formula, source, hole mobility [cm²/(V s)]
"PtSb2 (p-type, Hall, 77 K)", measured, 1540